composition	refractive index (experimental)
LiNbO3 (at 1060 nm, along c)	2.152
Ge (long-wavelength electronic limit n_inf, extrapolated)	4.001
RbAlSi2O6(H2O) (at 589 nm, in the basal plane)	1.521
Y2O3 (Ia-3, at 1000 nm, bixbyite)	1.8892
SiO2 (amorphous, at 700 nm)	1.455
Na(NH4)(PO3)(OH)(H2O)4 (at 589 nm, stercorite, triclinic, single value)	1.442
KAl(SO4)2(H2O)11 (C2/c, at 589 nm, kalinite, greatest principal value)	1.458
KHSO4 (at 589 nm, mercallite, middle principal value)	1.46
Sm2(SO4)3(H2O)8 (at 589 nm, middle principal value)	1.5519
Na2SO4 (at 589 nm, polymorph other than thenardite, least principal value)	1.48
TiO2 (P42/mnm, rutile, pigment)	2.7
Ba2NaNb5O15 (at 457.9 nm, along c)	2.2931
K2Hg(SCN)4 (at 589 nm, greatest principal value)	1.9
FeAl2O4 (at 589 nm, hercynite)	1.835
GeSe4 (amorphous, at 7800 nm)	2.4074
BaTiO3 (at 630 nm, along c, 298 K)	2.36
LiSrAlF6 (Cr-doped laser crystal)	1.41
LiB3O5 (Pna21, at 532 nm, least principal value)	1.5785
Al2O3 (at 2940 nm, sapphire)	1.72
Cr2O3 (at 589 nm, in the basal plane)	2.5
NaAlSi2O6 (C2/c, at 589 nm, jadeite, natural, Na 0.83 per formula, middle principal value)	1.663
ZrO2 (at 589 nm, baddeleyite, greatest principal value)	2.243
Na2Ca(SO4)2 (at 589 nm, glauberite, optically anisotropic)	1.535
GaP (amorphous, film, at 12398 nm, sputtered, fully annealed)	3.8
Zn0.84Mg0.16SO4(H2O)4 (at 589 nm, boyleite, least principal value)	1.522
(NH4)2Mn(SO4)2(H2O)6 (at 656.3 nm, greatest principal value, 298 K)	1.4887
BaAl2O4(H2O)2 (at 589 nm, middle principal value)	1.611
LiYF4 (Nd-doped, along c)	1.477
YVO4 (at 1341.4 nm, along c)	2.1548
MgBeAl4O8 (at 589 nm, along c)	1.717
C (at 4000 nm)	2.38
Ca4H(PO4)3(H2O)2.5 (at 589 nm, middle principal value, 298 K)	1.583